Laboratory data

Researchers measured (ZrO2)0.88(Y2O3)0.12 (Fm-3m, cubic, typical composition, 12% yttria) and found that its unit cell is a = 5.15 Å.
Researchers measured LaFeO3 (orthorhombic perovskite, 298 K) and found that its unit cell is a = 5.55 Å, b = 5.56 Å, c = 7.87 Å.
Researchers measured LuNiAl4 (YNiAl4 type) and found that its unit cell is a = 4.02 Å, b = 14.97 Å, c = 6.63 Å.
When AuZn3 (Pm-3n, cubic) is measured, the unit cell is a = 7.9 Å.
When La2CuO4 (powder, Abma setting, annealed 500 C in Ar/air 80/20) is measured, the unit cell is a = 5.36 Å, b = 5.41 Å, c = 13.15 Å.
Researchers measured Ni2Mn1.36In0.64 (Fm-3m, powder, L21, 298 K) and found that its unit cell is a = 6 Å.
When Pb2Cl3(OH) (P6/m, penfieldite) is measured, the unit cell is a = 11.28 Å.
Researchers measured GeSe0.775Te0.225 (hexagonal, 474 K) and found that its unit cell is a = 3.82 Å, c = 15.63 Å.
Researchers measured Ba2SiS4 (orthorhombic) and found that its unit cell is a = 8.92 Å.
Researchers measured Pr4B3O10F (triclinic cell, small OH substitution on F site) and found that its unit cell is a = 6.63 Å, b = 8.82 Å, c = 8.94 Å.
Researchers measured CsGaHP3O10 (monoclinic, second of two monoclinic modifications) and found that its unit cell is a = 9.06 Å, b = 8.71 Å, c = 6.22 Å.
Researchers measured DyBr3 (R-3, FeCl3 type) and found that its unit cell is a = 7.11 Å, c = 19.16 Å.
Researchers measured K2Zn3(SeO3)4 and found that its unit cell is a = 11.36 Å, b = 8.61 Å, c = 13.68 Å.
When Fe8.99S10 (pyrrhotite-5C, 100 K) is measured, the unit cell is a = 11.89 Å, b = 6.87 Å, c = 28.66 Å.
When Ba(Zn0.33Nb0.67)O3 (Pm-3m, perovskite) is measured, the unit cell is a = 4.09 Å.
When In (tetragonal, 300 K) is measured, the unit cell is a = 4.6 Å, c = 4.95 Å.
Researchers measured FeSi (bcc-type cubic, 300 K) and found that its unit cell is a = 2.79 Å.
Researchers measured Na4Si4S10 (orthorhombic) and found that its unit cell is a = 12.68 Å, b = 12.72 Å, c = 10.36 Å.
Researchers measured Mg(PO3OH)(H2O)7 (phosphorrösslerite) and found that its unit cell is a = 6.6 Å, b = 25.36 Å, c = 11.35 Å.
Researchers measured HoCu2Ge2 (I4/mmm, CeAl2Ga2 type) and found that its unit cell is a = 4.02 Å, c = 10.3 Å.
When Li4MgGe2S7 (monoclinic) is measured, the unit cell is a = 16.87 Å, b = 6.71 Å, c = 10.16 Å.
When ThCl4 (I41/amd, β) is measured, the unit cell is a = 8.49 Å.
When HgBa2CaCu2O6 (P4/mmm, HBCCO-1212, excess oxygen) is measured, the unit cell is a = 3.85 Å, c = 12.66 Å.
Researchers measured Al60.3Cu30Fe9.7 (pentagonal quasicrystal, period along fivefold axis, annealed at 708 C) and found that its unit cell is c = 84.49 Å.